composition	activation energy of diffusion (measured) [kcal/mol]
Mo (for Co, 2123 to 2623 K)	106.7
Be (polycrystal, for Ce, 1223 to 1513 K)	72.5
NbN (Fm-3m, polycrystal, rock-salt, chemical diffusion, for N, 1783 to 2308 K)	112
SiO2 (amorphous, fused silica, Herasil silica glass, homogeneous, under gamma irradiation, for Na, 1073 to 1373 K)	17.93
U (Im-3m, γ, for Nb)	39.7
Hf (polycrystal, β, for Hf, 2068 to 2268 K)	38.7
Si (fit to several investigators' data, for O, 543 to 1673 K)	58.4
Ca3Al2(SiO4)3 (Ia-3d, grossular, for O, 673 to 1073 K)	20
W (Im-3m, polycrystal, bcc, for W, 2073 to 2676 K)	140.3
Co0.938Ni0.062 (polycrystal, contains 0.1-0.2% Mg, for Co, 1483 to 1643 K)	72.9
Hf (α, for Hf, in the basal plane, 1493 to 1883 K)	83.2
Na2Si2O5 (amorphous, glass, self-diffusion, for Na, 373 to 673 K)	15.7
BeO (same value parallel and perpendicular to c, for Be, 1773 to 2273 K)	53.4
Ni (self-diffusion, high-temperature data, for Ni)	67
Ge (diamond cubic, for Ge)	68.5
Zr (H2 at 50 mm Hg, for H, 333 to 523 K)	11.4
Se (polycrystal, for Tl, 333 to 423 K)	16.6
Au (Fm-3m, fcc, for Au)	42.1
Nb (polycrystal, for C, 1073 to 1523 K)	32
Fe0.1Ti0.9 (polycrystal, for Nb, 1123 to 1473 K)	41.3
Al (interdiffusion, 1.0 at.% Ag, for Ag, 773 to 868 K)	29.5
Ca5(PO4)3F (apatite, for Pb)	55
Cu0.92Al0.08 (for Al, 1073 K)	43
Ti (polycrystal, β, higher-energy term of two, for Sn, 1223 to 1873 K)	69.2
Ni0.5001Ga0.4999 (polycrystal, for Ga, 1083 to 1384 K)	41.2
U0.8Mo0.2 (γ, chemical interdiffusion, for Mo, 1123 to 1323 K)	39.4
Mo0.199Nb0.801 (intrinsic diffusion coefficient, for Nb)	139.9
Ni0.5Au0.5 (for Ni, 1149 to 1198 K)	44.5
BeO (polycrystal, for Be, 1823 to 1998 K)	91.9
Zr (polycrystal, β, high-temperature term of two-exponential fit, for Ce, 1153 to 1873 K)	74.1
SiO2 (amorphous, commercial silica glass, for Na, 846 to 1273 K)	21.1
Au0.98Ni0.02 (chemical interdiffusion, for Ni, 1123 to 1248 K)	41.4